Measured properties

compound	vacancy formation energy (experimental) [eV]
Mo (bcc)	3.24
Zr (Im-3m, β (bcc))	1.75
Cu (fcc)	1.31
Si (approximate value, deduced from VH4 complex concentration)	4
Al (mono-vacancy, from two-vacancy-type analysis of diffusion and concentration data)	0.65
Ni (monovacancy, for Ni)	1.74
Ni	1.8
Sn (monovacancy, trapping model analysis, limited temperature range)	0.5